In the laboratory, K (bcc) shows a Young's modulus of 3.6 GPa.
According to lab measurements, Si3N4 (ceramic, hot pressed, about 1% Mg and Fe impurities, stress parallel to pressing direction, 298 K) has a Young's modulus of 300 GPa.
In the laboratory, La0.18Y1.82O3 (ceramic, cubic) shows a Young's modulus of 166 GPa.
According to lab measurements, IrNb (P4/mmm, L1_0) has a Young's modulus of 268 GPa.